Values from experiment

composition & method & thermal conductivity [W/(m K)] \\
\hline
Be (smoothed by polynomial fit in temperature, 1000 K) & experiment & 96.45 \\
Pb (polycrystal, solid near melting point) & experiment & 31 \\
BaY2O4 (orthorhombic, 298 K) & experiment & 3.1 \\
UO2 (1366 K) & experiment & 2.42 \\